{"formula": "TiC (ceramic, liquid metal, reactive wetting, after 120 min in argon, with Al0.964Cu0.036, 1073 K)", "source": "measured", "work of adhesion [J/m²]": 1.195}
{"formula": "C ((111) face, diamond, liquid metal, natural face, roughness Ra 0.010-0.013 um, with Cu, 1373 K)", "source": "measured", "work of adhesion [J/m²]": 0.36}
{"formula": "Al2O3 (polycrystal, liquid metal, with Ni)", "source": "measured", "work of adhesion [J/m²]": 0.962}
{"formula": "Al2O3 (R-3c, (0001) face, α, liquid metal, in vacuum, with Ge)", "source": "measured", "work of adhesion [J/m²]": 0.421}